Some typical values of the forbidden gap are 2.57 eV for CuLa3GeS7 and 1.7 eV for antimony(III) sulfide.